Values from experiment

BN (P63/mmc, film, hexagonal, sputtered 600 nm coating on steel, 55 nm indentation depth) was studied experimentally, and its Young's modulus equals 46 GPa.
As measured, BN (ceramic, hot-pressed, parallel orientation, 296 K) is found to have a Young's modulus of 86 GPa.
Al6Si2O13 (ceramic, mullite) was studied experimentally, and its Young's modulus equals 227 GPa.
As measured, C (film, diamond, PECVD film) is found to have a Young's modulus of 891 GPa.
As measured, Ni (Fm-3m, fcc) is found to have a Young's modulus of 207 GPa.
As measured, SiC (ceramic, α (mainly 6H), hot-pressed, Al-based sintering aid) is found to have a Young's modulus of 453 GPa.
As measured, W (polycrystal, 298 K) is found to have a Young's modulus of 385 GPa.
As measured, ZrB2 (298 K) is found to have a Young's modulus of 440 GPa.
SiC (ceramic, pressureless sintered, density 3.00 g/cm3) was studied experimentally, and its Young's modulus equals 405 GPa.
As measured, Co79Al10W11 (Pm-3m, L12, from single-crystal elastic constants, along [100], 5 K) is found to have a Young's modulus of 137 GPa.
As measured, MnSi1.73 is found to have a Young's modulus of 182 GPa.
SiO2 (film, sputtered, 400 nm thick) was studied experimentally, and its Young's modulus equals 92 GPa.
As measured, SiO2 (quartz, along c) is found to have a Young's modulus of 100 GPa.
As measured, Mg (polycrystal, 293 K) is found to have a Young's modulus of 44 GPa.
As measured, Hf0.25Nb0.25Ta0.25Zr0.25C (fcc lattice) is found to have a Young's modulus of 598 GPa.
As measured, La is found to have a Young's modulus of 38 GPa.
As measured, Ta0.4W0.6 (polycrystal, powder metallurgy, read from smoothed curve) is found to have a Young's modulus of 290 GPa.
C (monolayer, graphene, assuming layer thickness 0.34 nm, in the basal plane) was studied experimentally, and its Young's modulus equals 1020 GPa.
Li0.33La0.56TiO3 was studied experimentally, and its Young's modulus equals 200 GPa.
SiC (ceramic, 0-5% porosity, 294 K) was studied experimentally, and its Young's modulus equals 469 GPa.
As measured, Si3N4 (ceramic, projectile ball material) is found to have a Young's modulus of 320 GPa.
CuAl2 (θ) was studied experimentally, and its Young's modulus equals 124 GPa.
As measured, PbS (along [100], 300 K) is found to have a Young's modulus of 99 GPa.
As measured, HfC (Fm-3m, B1 NaCl, 298 K) is found to have a Young's modulus of 461 GPa.
As measured, SiC (ceramic, high purity) is found to have a Young's modulus of 460 GPa.
Mg (hexagonal, along c) was studied experimentally, and its Young's modulus equals 50 GPa.
As measured, Ta (polycrystal, 298 K) is found to have a Young's modulus of 185 GPa.
As measured, Ca10(PO4)6(OH)2 (P63/m, film, hydroxyapatite, RF-sputtered (002)-textured coating, Ca/P 1.75-1.79, on Ti blasted with 250-320 um grit, 2 mN load) is found to have a Young's modulus of 118 GPa.
Si (film, epitaxial-reactor polysilicon, 15 um thick) was studied experimentally, and its Young's modulus equals 143 GPa.
As measured, Si (773 K) is found to have a Young's modulus of 157 GPa.
SiC (α, whisker) was studied experimentally, and its Young's modulus equals 480 GPa.
As measured, Mo is found to have a Young's modulus of 336 GPa.